Values from experiment

- K2Pd(CN)6 (1s, for C): core-level binding energy (lab-measured) 287.3 eV
- B (powder, B 1s, for B, 298 K): core-level binding energy (lab-measured) 187.6 eV
- OsO2 (4f7/2, for Os): core-level binding energy (lab-measured) 52.7 eV
- Au (4p1/2, for Au): core-level binding energy (lab-measured) 643 eV
- LaMnO3 (2p1/2, Mn4+ component, for Mn): core-level binding energy (lab-measured) 654.1 eV
- ZnCO3 (R-3c, smithsonite, 1s, for O): core-level binding energy (lab-measured) 531.6 eV
- NaI (5s1/2, for I): core-level binding energy (lab-measured) 14 eV
- Co (3p, for Co): core-level binding energy (lab-measured) 58.8 eV
- Cu5FeS4 (bornite, S 2p, sulfide S2-, unleached ore mineral, for S): core-level binding energy (lab-measured) 161.6 eV
- Tl (4p3/2, for Tl): core-level binding energy (lab-measured) 609 eV
- Zn (3d5/2, relative to Fermi level, for Zn): core-level binding energy (lab-measured) 10.1 eV
- Sb (3p1/2, relative to valence band top, for Sb): core-level binding energy (lab-measured) 812.6 eV
- CuO (O 1s, lattice oxygen, for O): core-level binding energy (lab-measured) 529.7 eV
- CuF2 (2p3/2, for Cu): core-level binding energy (lab-measured) 936.1 eV
- Al2O3 (2p, for Al): core-level binding energy (lab-measured) 74.5 eV
- La2O3 (1s, C 1s = 284.6 eV reference, for O): core-level binding energy (lab-measured) 528.8 eV
- Tb (4d, doublet not resolved, for Tb): core-level binding energy (lab-measured) 148 eV
- Li2WO4 (3d5/2, for W): core-level binding energy (lab-measured) 1810.6 eV
- LiNi0.78Co0.1Mn0.1Cr0.02O2 (2p3/2, second fitted Ni2+ component, C 1s = 284.6 eV, for Ni): core-level binding energy (lab-measured) 855.4 eV
- Re (4d5/2, for Re): core-level binding energy (lab-measured) 260.2 eV
- Bi (4f5/2, Bi0 component of fitted peak, for Bi): core-level binding energy (lab-measured) 162.4 eV
- CsI (3p1/2, for I): core-level binding energy (lab-measured) 929.6 eV
- V (3p3/2, relative to Fermi level, for V): core-level binding energy (lab-measured) 37.2 eV
- CsBr (3p3/2, for Br): core-level binding energy (lab-measured) 180.9 eV